Laboratory data

Researchers measured Pt(NH3)2(SCN)2 (isomer with NH3 trans to SCN, least principal value) and found that its refractive index is 1.73.
Researchers measured KAlSi3O8 (at 589 nm, orthoclase (adularia, moonstone), least principal value) and found that its refractive index is 1.518.
When Mn4AsO4(OH)5 (at 589 nm, middle principal value) is measured, the refractive index is 1.751.
When Fe2O3 (at 589 nm, trigonal) is measured, the refractive index is 3.04.
Researchers measured Mg4(OH)2(CO3)3(H2O)3 (at 589 nm, hydromagnesite, middle principal value) and found that its refractive index is 1.529.
Researchers measured MgSiO3 (at 589 nm, enstatite (orthorhombic), greatest principal value) and found that its refractive index is 1.665.
Researchers measured Mg0.6Fe0.4SiO3 (at 589 nm, orthopyroxene, greatest principal value) and found that its refractive index is 1.731.
Researchers measured K2GeF6 (at 589 nm, least principal value) and found that its refractive index is 1.381.
Researchers measured TiSi2 (at 619.9 nm, C54, along b) and found that its refractive index is 2.541.
When Ca2Mg5Si8O22(OH)2 (at 589 nm, tremolite, greatest principal value) is measured, the refractive index is 1.622.
Researchers measured Ag (at 653 nm) and found that its refractive index is 0.14.
Researchers measured Si (infrared, typical value in transparent range) and found that its refractive index is 3.4.
Researchers measured Pr2(SO4)3(H2O)8 (at 589 nm, monoclinic, greatest principal value) and found that its refractive index is 1.561.
When RbTiOPO4 (at 1064 nm, orthorhombic, middle principal value, 293 K) is measured, the refractive index is 1.773.
When KMgCl3(H2O)6 (Pban, at 589 nm, carnallite, least principal value) is measured, the refractive index is 1.467.
Researchers measured SiC (at 532.1 nm, along c) and found that its refractive index is 2.7167.